According to lab measurements, Hf3Al2 (P42/mnm, Zr3Al2 type) has a unit cell of a = 7.535 Å, c = 6.906 Å.

According to lab measurements, Cr1.5Fe0.2 (Pm-3m, ferchromide) has a unit cell of a = 2.859 Å.

In the laboratory, PaO (cubic) shows a unit cell of a = 4.961 Å.

In the laboratory, Fe4.84Ge1.96Te2 (trigonal) shows a unit cell of a = 4.012 Å, c = 10.778 Å.

According to lab measurements, Al2Si4O10(OH)2 (pyrophyllite, monoclinic) has a unit cell of a = 5.17 Å, b = 8.95 Å, c = 18.64 Å.

In the laboratory, ZnO (powder, hexagonal, conventional powder calcined at 600 C) shows a unit cell of a = 3.252 Å, c = 5.208 Å.

According to lab measurements, Li2TiO3 (Fm-3m, NaCl type (B1)) has a unit cell of a = 4.12 Å.

In the laboratory, Li2NH (Fm-3m, cubic) shows a unit cell of a = 5.074 Å.